Values from experiment

Task: give the experimental result for CaCO3 (R-3c, at 434 nm, calcite, in the basal plane).
Answer: refractive index 1.6755

Task: give the experimental result for MgSnCl6(H2O)6 (at 656 nm, in the basal plane).
Answer: refractive index 1.5715

Task: give the experimental result for SiC (at 589 nm, moissanite, hexagonal, least principal value).
Answer: refractive index 2.65

Task: give the experimental result for (NH4)3H(SO4)2 (at 589 nm, letovicite, least principal value).
Answer: refractive index 1.501

Task: give the experimental result for GaN (at 589 nm, in the basal plane).
Answer: refractive index 2.44

Q: What refractive index has been measured for MgB3O3(OH)5(H2O)5 (at 589 nm, inderite, birefringent, single value)?
A: 1.49.

Task: give the experimental result for SiO2 (mid-visible, 500-550 nm, bulk).
Answer: refractive index 1.46

Q: What refractive index has been measured for TeO2 (at 589 nm, tetragonal, in the basal plane)?
A: 2.2738.